Experiments find that Na2S (Fm-3m, antifluorite, for Na) has a Frenkel pair formation energy of 1.77 eV.